composition, source, unit cell
Tl4HfTe4 (R-3), measured, "a = 14.594 Å, c = 14.142 Å"
"Ag2Se (β, tetragonal)", measured, "a = 7.06 Å, c = 4.98 Å"
DyCo3H4.3, measured, "a = 5.244 Å, c = 26.37 Å"
K2FeF5 (298 K), measured, a = 7.399 Å